formula	magnetic order (experimental)
Mn3P	antiferromagnetic
La0.5Sr0.5MnO3 (bulk, metallic, F-type)	ferromagnetic
MnV2O4 (I41/a, spinel, tetragonal, noncollinear ground state)	ferrimagnetic
La0.7Sr0.3MnO3 (rhombohedrally distorted perovskite)	ferromagnetic